Laboratory data

## YFe11Ti (I4/mmm, ThMn12 type, 8f site, for Fe, 80 K)
Experimental results
hyperfine field: 23.4 T